Laboratory data

| formula | elastic constant C44 [GPa], lab-measured |
|---|---|
| Mg1.8Fe0.2SiO4 (olivine, 300 K) | 64 |
| Au0.5758Ni0.4242 (Fm-3m, A1, adiabatic, 298 K) | 62 |
| CuZn (β-brass) | 82 |